| compound | longitudinal speed of sound [m/s], experimental |
|---|---|
| Li | 6000 |
| LiNbO3 (along a) | 6600 |
| CdSe (P63mc, wurtzite, thickness extensional, piezoelectrically stiffened, along c) | 3860 |
| ReO3 (Pm-3m, ReO3 type, derived from measured elastic constants, along [100], 303 K) | 8780 |
| SiO2 (quartz, X-cut, along a, 298 K) | 5700 |
| Al2O3 (ceramic, 99.8% Al2O3, 0.2% MgO, 96% dense, 293 K) | 10700 |
| Ti (mean value) | 6000 |
| SiO2 (amorphous, fused quartz, 293 K) | 5970 |
| B4C (ceramic) | 14140 |
| Fe3O4 (Fd-3m, magnetite, average P-wave velocity of mineral) | 7400 |
| Cu | 4606 |
| Mn (α, 293 K) | 5560 |
| Zn4Si2O7(OH)2(H2O) (hemimorphite, near a-b plane; along = direction cosines, along [-0.978,0.209,0.021], 298 K) | 5157 |